Pd2SnTm
Energy gap: 0 eV

Pd3P
Energy gap: 0 eV